Values from experiment

Measurements on Ca0.8Na0.0955Bi0.0955Ba0.009Ti0.991Al0.0045Ta0.0045O3 (ceramic, relaxor ferroelectric solid solution) yield a breakdown field of 700 kV/cm.
By experiment, one obtains for Ag0.92Ca0.04NbO3 (ceramic) a breakdown field of 220 kV/cm.
Measurements on Ca0.5Sr0.5Ti0.9Zr0.1O3 (ceramic) yield a breakdown field of 390 kV/cm.
Measurements on SiC yield a breakdown field of 2000 kV/cm.
Measurements on Al2O3 (R-3c, ceramic, corundum, 60 Hz AC rms, 0.63 cm thick, 99.9% pure, 15-45 um grains) yield a breakdown field of 90.5 kV/cm.
By experiment, one obtains for Ba0.3Sr0.7TiO3 (ceramic) a breakdown field of 90 kV/cm.
By experiment, one obtains for CaTiO3 (50 Hz AC, maximum value, 293 K) a breakdown field of 140 kV/cm.
By experiment, one obtains for Al2O3 (ceramic, 99% Al2O3 substrate ceramic) a breakdown field of 150 kV/cm.
By experiment, one obtains for Bi0.3925Na0.2925Sr0.315Ti0.9Mg0.05Zr0.05O3 (ceramic, 0.10 mm thick) a breakdown field of 522 kV/cm.
Measurements on Ba0.4Sr0.6TiO3 (ceramic, microwave sintered) yield a breakdown field of 180 kV/cm.
Measurements on (Ba0.7Sr0.3)0.995Nd0.005Ti0.9975Mn0.0025O3 (ceramic, 91-98% dense, from P-E loops at 10 Hz, 298 K) yield a breakdown field of 76.6 kV/cm.
Measurements on Na0.7Bi0.1NbO3 (ceramic, spark plasma sintered, grain size 0.70 um) yield a breakdown field of 406 kV/cm.
By experiment, one obtains for Al2O3 (ceramic, 99% Al2O3 ceramic) a breakdown field of 150 kV/cm.
Measurements on InP (field at ionization coefficient 1e4 cm-1, 300 K) yield a breakdown field of 480 kV/cm.
Measurements on Pb0.98La0.02(Hf0.45Sn0.55)0.995O3 (ceramic) yield a breakdown field of 380 kV/cm.
By experiment, one obtains for (Na0.2Bi0.2Ca0.2Sr0.2Ba0.2)TiO3 (ceramic, relaxor ferroelectric) a breakdown field of 110 kV/cm.